{"formula": "W2C (hexagonal, theoretical)", "source": "experimental", "density [g/cm³]": 17.34}
{"formula": "KHSO4 (Pbca, mercallite)", "source": "experimental", "density [g/cm³]": 2.322}
{"formula": "ZnO (zincite, specific gravity of mineral)", "source": "experimental", "density [g/cm³]": 5.68}
{"formula": "(MgCO3)4Mg(OH)2(H2O)4", "source": "experimental", "density [g/cm³]": 2.3}
{"formula": "MnSO4(H2O)5 (specific gravity, 288 K)", "source": "experimental", "density [g/cm³]": 2.103}
{"formula": "LiNa5Mo9O30", "source": "experimental", "density [g/cm³]": 4.04}
{"formula": "Pm (hcp, 298 K)", "source": "experimental", "density [g/cm³]": 7.22}
{"formula": "Zn (approximate value, 373 K)", "source": "experimental", "density [g/cm³]": 7.1}
{"formula": "Be (initial density of shock samples)", "source": "experimental", "density [g/cm³]": 1.851}
{"formula": "H2O (ice I, bulk ice, 273 K)", "source": "experimental", "density [g/cm³]": 0.91671}
{"formula": "SiO2 (hexagonal quartz-like)", "source": "experimental", "density [g/cm³]": 2.65}
{"formula": "Ta5Si3 (given as specific gravity)", "source": "experimental", "density [g/cm³]": 13.06}
{"formula": "NaOCN (hexagonal, 293 K)", "source": "experimental", "density [g/cm³]": 1.937}
{"formula": "Ti (hexagonal, 623 K)", "source": "experimental", "density [g/cm³]": 4.47}
{"formula": "Sm0.91Y0.09S (Fm-3m, polycrystal, NaCl type)", "source": "experimental", "density [g/cm³]": 5.78}
{"formula": "Ti2S3 (hexagonal)", "source": "experimental", "density [g/cm³]": 3.56}
{"formula": "Sm2S3 (cubic, 298 K)", "source": "experimental", "density [g/cm³]": 5.87}
{"formula": "Sm2SiO5", "source": "experimental", "density [g/cm³]": 6.36}
{"formula": "LaGa0.43Sn0.39Sb2 (LaSn0.75Sb2 type)", "source": "experimental", "density [g/cm³]": 6.832}
{"formula": "Au (Fm-3m, gold, specific gravity of mineral)", "source": "experimental", "density [g/cm³]": 19.23}
{"formula": "YH2", "source": "experimental", "density [g/cm³]": 4.41}
{"formula": "Mg5(CO3)4(OH)2(H2O)5 (dypingite)", "source": "experimental", "density [g/cm³]": 2.15}
{"formula": "BaCuY2O5 (orthorhombic)", "source": "experimental", "density [g/cm³]": 6.197}
{"formula": "K (293 K)", "source": "experimental", "density [g/cm³]": 0.8621}
{"formula": "Cu2HgSnTe4 (tetragonal, calculated from lattice parameters)", "source": "experimental", "density [g/cm³]": 6.7539}
{"formula": "P4O6 (294 K)", "source": "experimental", "density [g/cm³]": 2.135}
{"formula": "WB2", "source": "experimental", "density [g/cm³]": 12.75}
{"formula": "Mn7(AsO4)2(OH)8 (allactite)", "source": "experimental", "density [g/cm³]": 3.84}
{"formula": "K2Mg(CrO4)2(H2O)2", "source": "experimental", "density [g/cm³]": 2.59}
{"formula": "La8Al13Sn3 (P6/mmm, powder, Ce8Al13Sn3 type, calculated from X-ray cell)", "source": "experimental", "density [g/cm³]": 4.925}
{"formula": "MnAl(PO3OH)2(OH)(H2O)6 (sinkankasite, triclinic, calculated from X-ray cell)", "source": "experimental", "density [g/cm³]": 2.243}
{"formula": "Pb (fcc, 293 K)", "source": "experimental", "density [g/cm³]": 11.35}